Reported measurements

By experiment, one obtains for Si (indirect, 300 K) a band gap of 1.11 eV.
Measurements on ZnTa2O6 yield a band gap of 4.36 eV.